Measurements on Gd (bcc, high-temperature phase, above 1535 K) yield a unit cell of a = 4.06 Å.
Measurements on CaCr0.5W0.5O3 (orthorhombic perovskite) yield a unit cell of a = 5.47 Å, b = 7.7 Å, c = 5.35 Å.
Measurements on Na3V(PO3)3N (cubic) yield a unit cell of a = 9.445 Å.
Measurements on NH4CN (P42/mcm, tetragonal) yield a unit cell of a = 4.17 Å, c = 7.62 Å.
Measurements on SmNi3MnB (P6/mmm, 298 K) yield a unit cell of a = 5.12 Å, c = 6.969 Å.
Measurements on La(NH2)3 yield a unit cell of a = 6.794 Å, b = 11.55 Å, c = 10.41 Å.
Measurements on Mo2C (α, oP12) yield a unit cell of a = 4.724 Å, b = 6.004 Å, c = 5.199 Å.
By experiment, one obtains for SmAsO4 (I41/amd, zircon) a unit cell of a = 7.186 Å, c = 6.4 Å.
By experiment, one obtains for Ge (300 K) a unit cell of a = 5.64 Å.
Measurements on Cs3Co(NO2)6 (J2_1 or related structure) yield a unit cell of a = 11.15 Å.
Measurements on K2Au2SnS4 (triclinic) yield a unit cell of a = 8.212 Å, b = 9.11 Å, c = 7.314 Å.
Measurements on NH4Sc(SO4)2 (P321, powder, trigonal, anhydrous alum type) yield a unit cell of c = 8.272 Å.